Experimental results

- ErFeO3 (Pnma, orthorhombic perovskite, with weak ferromagnetism): magnetic order (lab-measured) antiferromagnetic
- BiFeO3 (cycloidal spin modulation): magnetic order (lab-measured) antiferromagnetic
- NiF2 (P42/mnm, tetragonal, canted, weak ferromagnetic moment): magnetic order (lab-measured) antiferromagnetic
- Fe2O3 (γ (maghaemite)): magnetic order (lab-measured) ferrimagnetic